Reported measurements

Co (P63/mmc, hexagonal close-packed (ε), 293 K) was studied experimentally, and its resistivity equals 6.24 μΩ cm.
As measured, Fe (before deformation, 77 K) is found to have a resistivity of 0.58 μΩ cm.
Cu0.7561Au0.2439 (400 K) was studied experimentally, and its resistivity equals 11.94 μΩ cm.
Au (300 K) was studied experimentally, and its resistivity equals 2.271 μΩ cm.
Mn (I-43m, α, typical bulk value) was studied experimentally, and its resistivity equals 150 μΩ cm.
Al (Fm-3m, fcc, 293 K) was studied experimentally, and its resistivity equals 2.6548 μΩ cm.
As measured, Ni0.8Cr0.2 (solid solution, approximate value) is found to have a resistivity of 100 μΩ cm.
Zr (350 K) was studied experimentally, and its resistivity equals 51.9 μΩ cm.
As measured, Cu (annealed, 273 K) is found to have a resistivity of 1.56 μΩ cm.
As measured, Cu0.946Ni0.054 (alloy, composition converted from wt%, 300 K) is found to have a resistivity of 7.82 μΩ cm.
W (film, PECVD film, minimum after annealing) was studied experimentally, and its resistivity equals 7 μΩ cm.
W (bcc, 298 K) was studied experimentally, and its resistivity equals 5 μΩ cm.
As measured, Sm (rhombohedral, 298 K) is found to have a resistivity of 91 μΩ cm.
Pt (600 K) was studied experimentally, and its resistivity equals 21.9 μΩ cm.
Al (bonding wire) was studied experimentally, and its resistivity equals 2.7 μΩ cm.
As measured, USn3 (Pm-3m, AuCu3 type, 300 K) is found to have a resistivity of 55 μΩ cm.